Laboratory data

compound	band gap (measured) [eV]
ZnTe (F-43m, zincblende, 300 K)	2.3
CdO (polycrystal, indirect, Burstein-shifted, degenerate n-type, 0.9-1.6e20 electrons per cm3, photocurrent quantum-yield spectra)	1.1
Cu2ZnSnSe4 (I-4, kesterite, direct, 300 K)	1.1
ZnTe (298 K)	2.3